Measured properties

formula, source, Néel temperature [K]
"GdBa2Cu3O7 (Gd moment ordering, oxygen content 7-δ)", measured, 2.2
DyCrO3 (ordering of Dy moments), measured, 2
MnF2, measured, 67.46
LaFeO3 (orthorhombic perovskite), measured, 740
HoNi2B2C (commensurate order along c), measured, 5.2
LaMnO3, measured, 139.5
"Nd (double hexagonal, ordering of hexagonal sites; cubic sites order lower)", measured, 19
Mn, measured, 100
"La1.984Sr0.016CuO4 (approximate, from correlation length maximum)", measured, 150
"Gd2Ti2O7 (Fd-3m, polycrystal, pyrochlore, upper of two magnetic transitions, to partially ordered state)", measured, 1.1
UPt3 (approximate; tiny ordered moment), measured, 5
Cr0.93Fe0.07Sb2, measured, 246
"VI2 (P-3m1, CdI2 type, 3D ordering temperature)", measured, 15
GdAlO3 (orthorhombic perovskite), measured, 3.89
"DyMnO3 (Pnma, orthorhombic perovskite, approximate; incommensurate to paramagnetic transition)", measured, 40
Cr0.860Ru0.140, measured, 276
Gd0.45Y0.55 (extrapolated to 1 bar from high-pressure data), measured, 161
"LaMnO3 (orthorhombic perovskite, A-type order)", measured, 145
Er0.928Gd0.072 (onset of c-axis modulated order), measured, 104
Cr2Se3 (NiAs type with ordered Cr vacancies), measured, 43
"(NH4)2IrCl6 (Fm-3m, K2PtCl6 type)", measured, 2.16
"CuFeO2 (delafossite, approximate)", measured, 14
"FeBO3 (R-3c, calcite type, canted antiferromagnet (weak ferromagnet), listed as Tc)", measured, 348
CoO (rock-salt), measured, 292
"Fe2O3 (R-3c, α, bulk; printed as Curie temperature)", measured, 948
"GeCo2O4 (Fd-3m, spinel)", measured, 21
FeMn (fcc), measured, 500
MnGeO3 (ceramic), measured, 11.1
"GdBa2Cu3O7 (orthorhombic 1-2-3, rare-earth sublattice ordering)", measured, 2.25
"NiCl2 (R-3m, CdCl2 type)", measured, 52
TbRhSn, measured, 18.4
Ca(Fe0.949Co0.051)2As2 (combined spin-density-wave and structural transition), measured, 128